Measured properties

compound & method & Néel temperature [K] \\
\hline
Sr3WFe2O9 & experiment & 317 \\
UPt3 (hexagonal) & experiment & 5 \\
Ho (hcp (α)) & experiment & 132 \\
SmMnO3 & experiment & 60 \\
NpCr2Ge2 (I4/mmm, ThCr2Si2 type) & experiment & 62 \\
UPd2In (Fm-3m, MnCu2Al type) & experiment & 20 \\
NdRu2Ge2 (I4/mmm, ThCr2Si2 type, onset of sine-modulated order; ferromagnetic below 10 K) & experiment & 17 \\
Fe2O3 (rhombohedral) & experiment & 953 \\
CuB2O4 (I-42d, onset of commensurate weakly ferromagnetic order, zero field; incommensurate below 10 K) & experiment & 20 \\
NdMn2Si2 & experiment & 365 \\
FeO (Fm-3m, NaCl structure, never exactly stoichiometric) & experiment & 198 \\
CeIn3 (cubic, approximate) & experiment & 10 \\
NaCrS2 & experiment & 19 \\
CuRh2O4 (tetragonally distorted spinel) & experiment & 25 \\
MnFe2(PO4)2(OH)2(H2O)6 (powder, strunzite, natural mineral sample) & experiment & 50 \\
Sr2IrO4 (I41/acd, K2NiF4-related, tetragonal, canted antiferromagnet) & experiment & 240 \\
Fe0.932O & experiment & 199 \\
ErRh4B4 (body-centred tetragonal) & experiment & 0.65 \\
BaFe2As2 (approximate; spin density wave, simultaneous tetragonal-orthorhombic transition) & experiment & 140 \\
DyCrO3 (orthorhombic perovskite) & experiment & 146 \\
Tb2S3 (Pnma, α, Gd2S3 type, upper of two successive transitions) & experiment & 12 \\
Tb (P63/mmc, α-cph, incommensurate order; ferromagnetic at lower temperature) & experiment & 230 \\
UCo2Si2 (I4/mmm, ThCr2Si2 type, U moments) & experiment & 85 \\
Tb (helical antiferromagnetic to paramagnetic transition) & experiment & 228 \\
CoI2 (P-3m1, CdI2 type) & experiment & 12 \\
UCu5 (F-43m, AuBe5 type) & experiment & 16 \\
YBa2(Cu0.99Fe0.01)3O7 (ordering of Fe on Cu(1) sites, approximate) & experiment & 1.5 \\
PrBa2Cu3O7 (Pr sublattice ordering, oxygenated, nominal oxygen content, for Pr) & experiment & 18 \\
YBa2Cu3O6.37 & experiment & 180 \\
GdAuGa (Pnma, TiNiSi type) & experiment & 6 \\
CsNiCl3 (hexagonal) & experiment & 4.8 \\
Cu3B7O13Br & experiment & 24 \\